{"formula": "CaSO4(H2O)2 (at 589 nm, gypsum, mean refractive index)", "source": "measured", "refractive index": 1.52}
{"formula": "YAlO3 (Pnma, greatest principal value, 300 K)", "source": "measured", "refractive index": 1.952}
{"formula": "GaAs (at 980 nm)", "source": "measured", "refractive index": 3.52}
{"formula": "KBF4 (at 589 nm, middle principal value, 298 K)", "source": "measured", "refractive index": 1.3245}
{"formula": "Fe7Si8O22(OH)2 (at 589 nm, grunerite, monoclinic, greatest principal value)", "source": "measured", "refractive index": 1.729}
{"formula": "BaSn0.77Ti0.23Si3O9 (P-6c2, at 589 nm, pabstite, natural, along c)", "source": "measured", "refractive index": 1.674}
{"formula": "GaAs (F-43m, at 1250 nm, zincblende)", "source": "measured", "refractive index": 3.42}
{"formula": "Cu (at 589 nm)", "source": "measured", "refractive index": 0.641}
{"formula": "Na2.58Al21.81O34 (β-alumina, in the basal plane)", "source": "measured", "refractive index": 1.6655}
{"formula": "NaNO3 (at 589 nm, soda niter, in the basal plane)", "source": "measured", "refractive index": 1.585}
{"formula": "MgSiO3 (at 589 nm, orthorhombic perovskite, greatest principal value)", "source": "measured", "refractive index": 1.738}
{"formula": "Al2SiO5 (Pnnm, at 589 nm, andalusite, greatest principal value)", "source": "measured", "refractive index": 1.642}
{"formula": "Ti (polycrystal, at 539.1 nm)", "source": "measured", "refractive index": 1.86}
{"formula": "SiO2 (amorphous, at 578 nm, vitreous silica, type III silica, 744 K)", "source": "measured", "refractive index": 1.464}
{"formula": "CaMnSiO4 (Pnma, at 589 nm, glaucochroite, olivine type, natural mineral, middle principal value)", "source": "measured", "refractive index": 1.723}
{"formula": "NaAlSi3O8 (at 589 nm, high albite, heated natural albite, Ramona, greatest principal value)", "source": "measured", "refractive index": 1.5357}
{"formula": "LiNbO3 (R3c, at 650 nm, along c, 298 K)", "source": "measured", "refractive index": 2.1964}
{"formula": "HfO2 (film, at 550 nm, substrate 250 C)", "source": "measured", "refractive index": 1.95}
{"formula": "SiO2 (at 589 nm, low (α) quartz, average over directions)", "source": "measured", "refractive index": 1.55}
{"formula": "BeAl2O4 (at 589 nm, chrysoberyl, natural, least principal value)", "source": "measured", "refractive index": 1.746}
{"formula": "Cu(UO2)2(PO4)2(H2O)8 (at 589 nm, metatorbernite I, in the basal plane)", "source": "measured", "refractive index": 1.623}
{"formula": "KIO3 (at 589 nm, triclinic, middle principal value, 298 K)", "source": "measured", "refractive index": 1.8317}
{"formula": "KIO3 (at 500 nm, triclinic, greatest principal value)", "source": "measured", "refractive index": 1.832}
{"formula": "ZnFe2(SO4)4(H2O)14 (at 589 nm, greatest principal value)", "source": "measured", "refractive index": 1.578}
{"formula": "Be3Al2Si6O18 (at 589.3 nm, in the basal plane)", "source": "measured", "refractive index": 1.5778}
{"formula": "SrSO4 (at 589 nm, middle principal value)", "source": "measured", "refractive index": 1.6232}
{"formula": "Fe (at 1000 nm, 298 K)", "source": "measured", "refractive index": 3.23}
{"formula": "Ca4Al2O6(SO4)(H2O)12 (at 589 nm, monosulphate, in the basal plane)", "source": "measured", "refractive index": 1.504}
{"formula": "Ba2NaNb5O15 (at 532 nm, orthorhombic, tungsten bronze type, along c)", "source": "measured", "refractive index": 2.2502}
{"formula": "Si (at 85106 nm)", "source": "measured", "refractive index": 3.4185}
{"formula": "Ge (Fd-3m, diamond structure, long-wavelength limit, below the gap, 300 K)", "source": "measured", "refractive index": 4}
{"formula": "RbTi(SO4)2(H2O)12 (at 670.8 nm, alum)", "source": "measured", "refractive index": 1.465}